Experimental results

Q: What Young's modulus has been measured for Ge (along [100], 73 K)?
A: 104.5 GPa.

Q: What Young's modulus has been measured for Mo (polycrystal, metal wire)?
A: 329 GPa.

Q: What Young's modulus has been measured for Fe (298 K)?
A: 220 GPa.

Q: What Young's modulus has been measured for MgO (polycrystal, hot-pressed, specimen density 3.574 g/cm3, edgewise flexural mode, 298 K)?
A: 307.6 GPa.

Q: What Young's modulus has been measured for Si (p+ diffused layer)?
A: 140 GPa.

Q: What Young's modulus has been measured for Ta (bcc, 773 K)?
A: 172.3 GPa.

Task: give the experimental result for NbN.
Answer: Young's modulus 480 GPa

Task: give the experimental result for Zr (polycrystal, quasistatic, commercial heat-exchanger material, 650 K).
Answer: Young's modulus 68 GPa

Q: What Young's modulus has been measured for Gd0.1Ce0.9O1.95 (approximate value, at 5 mN load)?
A: 250 GPa.

Task: give the experimental result for Ti55C45 (polycrystal, hot-pressed, 208 nm grain size).
Answer: Young's modulus 449 GPa

Q: What Young's modulus has been measured for Fe (α, whisker, along its axis)?
A: 196 GPa.

Q: What Young's modulus has been measured for BN (ceramic, hexagonal, hot-pressed, anisotropic, parallel direction, 573 K)?
A: 60.6 GPa.